Values from experiment

compound	core-level binding energy (experimental) [eV]
NiO (film, 2p3/2, referenced to C1s = 284.6 eV, ~2 nm anodic surface film on Ni, peak attributed to NiO, for Ni, 298 K)	854.7